Experimental results

## PbO2 (β)
Measured results
optical gap: 1.7 eV

## CsVO3 (Pbcm, powder, indirect transition, Tauc plot)
Measured results
optical gap: 3.37 eV

## CdO (polycrystal, indirect, degenerate n-type, annealed at 700 C, photocurrent spectroscopy)
Measured results
optical gap: 0.9 eV

## V2O5 (orthorhombic, E parallel b, direct forbidden edge, along b)
Measured results
optical gap: 2.36 eV

## CH (amorphous, film, diamondlike carbon, a-C:H, H/C 1.0, single ion beam CH4)
Measured results
optical gap: 0.38 eV

## Cu2ZnGeS4 (unpolarized light, optical absorption, 300 K)
Measured results
optical gap: 2.1 eV

## BaTiO3
Measured results
optical gap: 3.31 eV

## Bi2Te3 (tetradymite, optical absorption edge)
Measured results
optical gap: 0.15 eV

## Cd3P2 (film, n-type, hot wall epitaxy on mica, optical absorption)
Measured results
optical gap: 0.58 eV

## SiC (approximate, optical measurements)
Measured results
optical gap: 2.8 eV

## TiO2 (film, spray-pyrolysed, lowest value on raising substrate temperature)
Measured results
optical gap: 3.43 eV

## In2Se3 (film, α, transmittance)
Measured results
optical gap: 1.45 eV

## AgGaGeS2Se2 (300 K)
Measured results
optical gap: 2.39 eV

## V2O5 (fundamental absorption edge, E parallel to c, polarized optical absorption, along c)
Measured results
optical gap: 2.17 eV

## TiO2 (I41/amd, powder, anatase, Fe-doped, Fe/Ti molar ratio 0.01, UV-vis diffuse reflectance)
Measured results
optical gap: 3.13 eV

## TmTe (Fm-3m, optical determination)
Measured results
optical gap: 0.32 eV

## Cu2ZnGeSe4
Measured results
optical gap: 1.52 eV

## SrLiAl3N4 (P-1, UCr4C4-type, triclinic, Eu2+-doped phosphor)
Measured results
optical gap: 4.7 eV

## SnO2 (P42/mnm, rutile, direct transition, E perpendicular to c, in the basal plane)
Measured results
optical gap: 3.7 eV

## BaSi2 (film, indirect absorption edge with phonon emission, optical transmission)
Measured results
optical gap: 1.34 eV

## RbI (approximate one-photon absorption edge, two-photon data at 20 K)
Measured results
optical gap: 6.3 eV

## Mg0.36Zn0.64O (film)
Measured results
optical gap: 4.19 eV

## WO3 (film, crystalline sol-gel film)
Measured results
optical gap: 3.01 eV

## Cu0.22ZrS2 (edge at absorption coefficient 1.5e3 cm-1, optical absorption)
Measured results
optical gap: 1.4 eV